Gd (enthalpy of atomisation at 298 K, 298 K) by measurement -> cohesive energy 95.2 kcal/mol
Ce (γ, enthalpy of atomization at 300 K, 300 K) by measurement -> cohesive energy 98 kcal/mol